composition & method & bulk modulus [GPa] \\
\hline
Al (zero-temperature value, 0 K) & experiment & 79 \\
KCl (adiabatic, 298 K) & experiment & 18 \\
MgSiO3 (polycrystal, bridgmanite (perovskite), adiabatic, 298 K) & experiment & 253 \\
RbF (Fm-3m, NaCl type) & experiment & 27 \\